- Cu2O (n = 1 ground state): exciton binding energy (experimental) 150 meV